Task: give the experimental result for As (α, grey, 298 K).
Answer: standard entropy 35 J/(mol K)

Task: give the experimental result for TeCl4 (298.15 K).
Answer: standard entropy 201 J/(mol K)